Laboratory data

LiAlSi4O10 (petalite, specimen details and porosity not reported, 391.5 K) | measured | thermal conductivity 0.028 W/(cm K)
W (Im-3m, bcc, 2000 K) | measured | thermal conductivity 1 W/(cm K)
Li (Im-3m, bcc, 300 K) | measured | thermal conductivity 0.85 W/(cm K)
Y3Al5O12 (269 K) | measured | thermal conductivity 0.14 W/(cm K)
GaAs (F-43m, zincblende, 300 K) | measured | thermal conductivity 0.46 W/(cm K)
Cu2O (fused from sintered pieces in oxygen, 297 K) | measured | thermal conductivity 0.06 W/(cm K)
GaSb (lattice part, 300 K) | measured | thermal conductivity 0.39 W/(cm K)
Ga0.55In0.45As (polycrystal, 500 K) | measured | thermal conductivity 0.045 W/(cm K)
Tb (along c, 298 K) | measured | thermal conductivity 0.15 W/(cm K)
Pd (300 K) | measured | thermal conductivity 0.71 W/(cm K)
SiC (ceramic, pressureless sintered, density 3.00 g/cm3, 298 K) | measured | thermal conductivity 0.43 W/(cm K)
Cr (bcc, 298 K) | measured | thermal conductivity 0.87 W/(cm K)
Ca0.034Ba0.966TiO3 (sample density 5.8 g/cm3, 375.7 K) | measured | thermal conductivity 0.035 W/(cm K)
Cu (high-purity, 100 K) | measured | thermal conductivity 4.8 W/(cm K)
B4C | measured | thermal conductivity 0.27 W/(cm K)
AlSb (F-43m, zincblende) | measured | thermal conductivity 0.7 W/(cm K)